Measured properties

- KAlSi2O6 (at 589 nm, leucite, mean index): refractive index (measured) 1.508
- Mg1.64Fe1.36(PO4)2(OH)0.15(H2O)7.85 (C2/m, at 589 nm, baricite, least principal value): refractive index (measured) 1.554
- GaAs (film, at 700 nm, evaporated layer): refractive index (measured) 3.5
- Na4P2O6(H2O)10 (at 589 nm, monoclinic, greatest principal value): refractive index (measured) 1.504